Laboratory data

[experimental] CaSO4(H2O)2 (gypsum): elastic constant C25 = 6.9 GPa